compound & method & refractive index \\
\hline
Si (Fd-3m, diamond, at band-gap photon energy, 298 K) & experiment & 3.5 \\
GaAs (below the gap) & experiment & 3.3 \\
NH4H2PO4 (at 1014 nm, in the basal plane, 293 K) & experiment & 1.5 \\
FeWO4 (P2/c, at 589 nm, ferberite, greatest principal value) & experiment & 2.4 \\
NiF2 (at 589 nm, middle principal value) & experiment & 1.5 \\
Pb2SiO4 (amorphous, at 589 nm) & experiment & 2.1 \\
PtSi (film, at 1550 nm, polycrystalline film) & experiment & 1.8 \\
CaBa(CO3)2 (at 589 nm, alstonite, middle principal value) & experiment & 1.7 \\
ZnS (polycrystal, approximate, over main infrared transmission range) & experiment & 2.2 \\
ZnTe (film, at 650 nm) & experiment & 3.1 \\
Al2O3 (film, at 550 nm, reactive low voltage ion plated, arc current 40 A, O2 pressure 10e-4 mbar) & experiment & 1.7 \\
Ge (film, over 1000 A thick, IR) & experiment & 4.2 \\
Ca3In2(SiO4)3 (at 589 nm) & experiment & 1.8 \\
Ca2Al2.19Fe0.81Si3O12(OH) (at 589 nm, epidote, middle principal value) & experiment & 1.8 \\
(N2H4)2(H2GeF6) (at 589 nm, monoclinic, middle principal value) & experiment & 1.5 \\
KCa4Si8O20F(H2O)8 (at 589 nm, apophyllite, middle principal value) & experiment & 1.5 \\
KCl (at 410.185 nm) & experiment & 1.5 \\
ZrSiO4 (at 589 nm, zircon, normal, non-metamict, least principal value) & experiment & 1.9 \\
(NH4)2Mg(CrO4)2(H2O)6 (at 480 nm, monoclinic, least principal value) & experiment & 1.7 \\
Al4(OH)3(PO4)3(H2O)9 (at 589 nm, least principal value) & experiment & 1.5 \\
PbSe (at 25000 nm) & experiment & 4.5 \\
Rb2Mg(SO4)2(H2O)6 (at 671 nm, middle principal value) & experiment & 1.5 \\
YAlO3 (Pnma, undoped, least principal value, 300 K) & experiment & 1.9 \\
MgF2 (at 7500 nm, along c) & experiment & 1.3 \\